Values from experiment

compound & method & spontaneous polarisation [μC/cm²] \\
\hline
SbSI (bulk, along c, 200 K) & experiment & 30 \\
CuCl2 (C2/m, maximum value, spin-spiral induced) & experiment & 0.003 \\
CuInP2S6 (Cc, ferrielectric Cc, along normal to layers) & experiment & 2.5 \\
YBaCuFeO5 (polycrystal, layered perovskite, in spiral magnetic phase, highest reported, some specimens only) & experiment & 0.4 \\
Ba0.5Sr0.5Nb2O6 (P4bm, 298 K) & experiment & 25 \\